| formula | unit cell, experimental |
|---|---|
| (IO)2SeO4 | a = 15.45 Å, b = 4.78 Å, c = 8.12 Å |
| YBa2Cu3O6.8 (powder, axes labelled with a > b; oxygen content approximate, annealed at 500 C and quenched) | a = 3.886 Å, b = 3.823 Å |